| compound | isomer shift [mm/s], experimental |
|---|---|
| Fe0.9O (against metallic Fe; Fe2+ site B, for Fe, 297 K) | 0.86 |